Laboratory data

As measured, Er (for Er, 20.4 K) is found to have a hyperfine field of 6990 kOe. Fe0.70Co0.30 (for Co) was studied experimentally, and its hyperfine field equals 312 kOe. As measured, NiFe0.25Cr1.75O4 (polycrystal, spinel, tetrahedral A site, average field, for Ni) is found to have a hyperfine field of 560 kOe.